composition & method & elastic constant C11 [GPa] \\
\hline
NaNH4SeO4(H2O)2 (orthorhombic, 293 K) & experiment & 28.63 \\
KNO3 (293 K) & experiment & 35.8 \\